{"formula": "Al2O3 (298 K)", "source": "experimental", "longitudinal speed of sound [km/s]": 11}
{"formula": "Sr(NO3)2 (Hill average of single-crystal elastic constants, 298 K)", "source": "experimental", "longitudinal speed of sound [km/s]": 4}
{"formula": "AgBr", "source": "experimental", "longitudinal speed of sound [km/s]": 2.9}
{"formula": "Ba6Yb2Al4O15 (ceramic, about 95% dense ceramic, 298 K)", "source": "experimental", "longitudinal speed of sound [km/s]": 4.9}